Measured properties

| formula | unit cell, measured |
|---|---|
| ScPO4 (I41/amd, tetragonal) | a = 6.58 Å, c = 5.8 Å |
| NaTmO2 (R-3m, α-NaFeO2 type) | a = 3.37 Å, c = 16.5 Å |
| Li (P63/mmc, A3, low-temperature phase, transforms at -195 C) | a = 3.11 Å |
| Rh0.50Re0.50 (P63/mmc, hcp, prepared in Ar at 550 C) | a = 2.73 Å, c = 4.35 Å |
| ZnAl2S4 (P63mc, wurtzite) | a = 3.76 Å, c = 6.13 Å |
| LiFeTiO4 (Fd-3m, spinel) | a = 8.35 Å |
| ZnGeP2 (as-grown, stoichiometric melt) | a = 5.47 Å, c = 10.71 Å |
| TiCuSi (Co2Si type) | a = 6.19 Å, b = 3.75 Å, c = 7.13 Å |
| InTeCl (monoclinic) | c = 7.13 Å |
| Ca3UO6 (powder, perovskite) | a = 5.73 Å, b = 5.96 Å, c = 8.3 Å |
| KMnF4(H2O) (C2/c setting, 298 K) | a = 13.91 Å |
| V5Si3 (P63/mcm, Mn5Si3 type) | a = 7.12 Å, c = 4.83 Å |
| Cu2S (P63/mmc, high chalcocite (hexagonal)) | c = 6.68 Å |
| Tl2(CrO4)3 | a = 12.87 Å, b = 8.72 Å, c = 8.7 Å |
| Ta2O5 (L (β), orthorhombic, 11-fold superstructure cell) | a = 6.2 Å, b = 40.29 Å, c = 3.89 Å |
| Mg7Al2(OH)18Ca(SO4)2(H2O)12 (P-3c1, wermlandite) | a = 9.3 Å, c = 22.57 Å |